compound	elastic constant C12 (measured) [GPa]
Ta (473 K)	153.42
MgO	92
Li (78 K)	12.48
KBr (300 K)	5.2
KH2PO4 (I-42d, constant electric field, 298 K)	-6.3
TiO2 (P42/mnm, rutile)	180.8
SrTiO3 (cubic, 298 K)	102
GaP	62.5
Cd (P63/mmc, hcp, 293 K)	39.3
CaMg2 (hexagonal, adiabatic, 298 K)	15.9
KCl (Fm-3m, B1, adiabatic, 298 K)	6.98
PbTe (Fm-3m, rock salt)	7.68
Cu0.9002Al0.0998	117.7
RbCl (Fm-3m, NaCl type, adiabatic, 298 K)	6.153
Al (fcc, adiabatic, 300 K)	60.35
ThO2 (fluorite, 298 K)	106